Laboratory data

By experiment, one obtains for U (β, mean over β stability range, along a) a linear thermal expansion coefficient of 22.8 10⁻⁶/K. Measurements on H2O (ice, 273 K) yield a linear thermal expansion coefficient of 52.7 10⁻⁶/K. By experiment, one obtains for V2AlC (211 MAX phase, along a) a linear thermal expansion coefficient of 9.1 10⁻⁶/K. By experiment, one obtains for Cr (Im-3m, bcc, approximate, 298 K) a linear thermal expansion coefficient of 6.5 10⁻⁶/K. Measurements on NaI (293 K) yield a linear thermal expansion coefficient of 45.5 10⁻⁶/K. By experiment, one obtains for Y3Al5O12 (100 K) a linear thermal expansion coefficient of 1.95 10⁻⁶/K. By experiment, one obtains for Mo (200 K) a linear thermal expansion coefficient of 4.35 10⁻⁶/K. Measurements on MgF2 (along c, 400 K) yield a linear thermal expansion coefficient of 14.49 10⁻⁶/K. Measurements on YBa2Cu4O8 (in the basal plane, 293 K) yield a linear thermal expansion coefficient of 8 10⁻⁶/K. Measurements on LaTi6(PO4)9 (NZP type, along c, 298 to 1073 K) yield a linear thermal expansion coefficient of 0.7 10⁻⁶/K. By experiment, one obtains for Sm2O3 (303 to 1473 K) a linear thermal expansion coefficient of 10.3 10⁻⁶/K. By experiment, one obtains for LiH (600 K) a linear thermal expansion coefficient of 54.5 10⁻⁶/K. By experiment, one obtains for ZrSi2 (mean value) a linear thermal expansion coefficient of 7.6 10⁻⁶/K. By experiment, one obtains for W (at standard temperature) a linear thermal expansion coefficient of 4.28 10⁻⁶/K. By experiment, one obtains for Mg2SiO4 (Pnma, olivine, 293 to 1773 K) a linear thermal expansion coefficient of 11 10⁻⁶/K. By experiment, one obtains for Zr (hcp, 293 K) a linear thermal expansion coefficient of 5 10⁻⁶/K. By experiment, one obtains for Mg2Al4Si5O18 (Cccm, β (low cordierite), orthorhombic, 273 to 1073 K) a linear thermal expansion coefficient of 2.3 10⁻⁶/K. Measurements on AgCl yield a linear thermal expansion coefficient of 32.4 10⁻⁶/K. By experiment, one obtains for SiC (F-43m, 3C) a linear thermal expansion coefficient of 4.2 10⁻⁶/K. Measurements on CeS (cubic) yield a linear thermal expansion coefficient of 12.4 10⁻⁶/K. Measurements on Ti (polycrystal, isostatically pressed and sintered powder, 95-98% dense, 473 K) yield a linear thermal expansion coefficient of 9.36 10⁻⁶/K. By experiment, one obtains for InBi (P4/nmm, B10 tetragonal, along c, 298 K) a linear thermal expansion coefficient of -85 10⁻⁶/K. Measurements on Ag (mean coefficient up to T, 373 K) yield a linear thermal expansion coefficient of 17.9 10⁻⁶/K. Measurements on Sm2S3 (300 to 800 K) yield a linear thermal expansion coefficient of 11.8 10⁻⁶/K. By experiment, one obtains for Ge (Fd-3m, diamond, 550 K) a linear thermal expansion coefficient of 6 10⁻⁶/K. Measurements on SiC (ceramic, alpha, sintered, negligible porosity, 255 to 866 K) yield a linear thermal expansion coefficient of 4.01 10⁻⁶/K. Measurements on HfC (Fm-3m, B1, mean coefficient) yield a linear thermal expansion coefficient of 7 10⁻⁶/K. Measurements on LiAlSi4O10 (petalite, mean linear, polycrystalline aggregate, 293 to 1073 K) yield a linear thermal expansion coefficient of -0.3 10⁻⁶/K. Measurements on BeO (ceramic, 298 to 673 K) yield a linear thermal expansion coefficient of 7.5 10⁻⁶/K. By experiment, one obtains for Be (298 to 473 K) a linear thermal expansion coefficient of 12.7 10⁻⁶/K. Measurements on ThO2 (ceramic, mean up to the stated temperature) yield a linear thermal expansion coefficient of 10.4 10⁻⁶/K. Measurements on Ga (orthorhombic) yield a linear thermal expansion coefficient of 18.3 10⁻⁶/K.